Measured properties

| compound | surface energy [J/m²], experimental |
|---|---|
| MgO ((100) face, low temperature) | 1.2 |
| MgO ((001) face, extrapolated to 0 K) | 1.15 |
| MgO (fracture surface energy, in liquid nitrogen, 77 K) | 1.5 |
| CaCO3 ((1010) face, in vacuum or inert gas, 298 K) | 0.23 |
| CaSO4(H2O)2 ((010) face, gypsum, in air) | 0.358 |